The band gap of Ni0.5Zn0.5Fe2O4 is 2.02 eV. SrTiO3 possesses a band gap of about 3.2 eV.